The conduction band of PbFe2Te4 lies around 0.55 eV above its valence band. What is the band gap of LaFe4As12? It has none, as it is a metal. Fe2TiO4 possesses a band gap of 2.12 eV. Tm2Fe3Si5 is metallic, so its band gap is 0 eV.